Experimental results

CaSO4(H2O)2 (powder, gypsum, calculated from X-ray cell) by measurement -> density 2.315 g/cm³